Measured properties

## Ni3ZnN (perovskite, approximate)
Lab-measured results
superconducting temperature: 3 K

## (Pd0.55Cu0.45)H0.7
Lab-measured results
superconducting temperature: 16.6 K

## C (diamond, boron-doped)
Lab-measured results
superconducting temperature: 4 K

## HoBa2Cu4O8
Lab-measured results
superconducting temperature: 80 K

## YBa2Cu3O6.7 (powder)
Lab-measured results
superconducting temperature: 66 K

## MoNiP (P-62m, Fe2P type)
Lab-measured results
superconducting temperature: 15.5 K

## Mo3Ge
Lab-measured results
superconducting temperature: 1.43 K

## YBa2Cu3O6.93 (optimal doping, approximate)
Lab-measured results
superconducting temperature: 94 K

## Ti (high purity, under 5 ppm Mn and under 2 ppm Fe)
Lab-measured results
superconducting temperature: 0.42 K

## Zr (hexagonal)
Lab-measured results
superconducting temperature: 0.5 K

## Cu0.01TaS2
Lab-measured results
superconducting temperature: 2.5 K

## Zr0.7Nb0.3Ni2Ga (Fm-3m, Heusler, zero-field-cooled, 2.5 mT)
Lab-measured results
superconducting temperature: 2.3 K